Measured properties

By experiment, one obtains for MnCl2(H2O)2 (Mn-O(water) bond, for Mn-O) a bond length of 2.15 Å.